compound, source, cohesive energy [kcal/mol]
BaO (298 K), experimental, 241
"Zn (P63/mmc, hcp, heat of sublimation at 0 K, 0 K)", experimental, 31.4
NaI, experimental, 120
"Cu (heat of sublimation at 25 C, 298 K)", experimental, 81.5